Laboratory data

## Si (diamond, 300 K)
Lab-measured results
linear thermal expansion coefficient: 2.59 10⁻⁶/K

## Sn (273 to 373 K)
Lab-measured results
linear thermal expansion coefficient: 21 10⁻⁶/K

## SiC (ceramic, sintered, density 2.98 g/cm3, 293 K)
Lab-measured results
linear thermal expansion coefficient: 2.5 10⁻⁶/K

## U (along b, 600 K)
Lab-measured results
linear thermal expansion coefficient: -5.6 10⁻⁶/K

## U (along b, 298 to 598 K)
Lab-measured results
linear thermal expansion coefficient: -2.4 10⁻⁶/K

## LaAlO3 (mean over range spanning the rhombohedral-cubic transition, 298 to 923 K)
Lab-measured results
linear thermal expansion coefficient: 12 10⁻⁶/K

## Ga0.516In0.484P (composition lattice-matched to GaAs, 298 K)
Lab-measured results
linear thermal expansion coefficient: 5.3 10⁻⁶/K

## HfW2O8 (ceramic, mean across alpha-beta transition, 298 to 873 K)
Lab-measured results
linear thermal expansion coefficient: -11.46 10⁻⁶/K

## W (300 to 2023 K)
Lab-measured results
linear thermal expansion coefficient: 5.2 10⁻⁶/K

## Mg (along a, 200 K)
Lab-measured results
linear thermal expansion coefficient: 22.8 10⁻⁶/K

## Mo (803 K)
Lab-measured results
linear thermal expansion coefficient: 5.7 10⁻⁶/K

## Mo (293 to 1273 K)
Lab-measured results
linear thermal expansion coefficient: 6.2 10⁻⁶/K

## CaMg0.7Al0.6Si1.7O6 (clinopyroxene, mean from room temperature, along a)
Lab-measured results
linear thermal expansion coefficient: 8.1 10⁻⁶/K

## KAlSi3O8 (orthoclase, along b, 298 K)
Lab-measured results
linear thermal expansion coefficient: -2.29 10⁻⁶/K

## ZrSiO4 (I41/amd, zircon, mean, approximate, 298 to 1673 K)
Lab-measured results
linear thermal expansion coefficient: 4.5 10⁻⁶/K

## BaTi4(PO4)6 (NZP type, along c, 301 to 1273 K)
Lab-measured results
linear thermal expansion coefficient: 1.37 10⁻⁶/K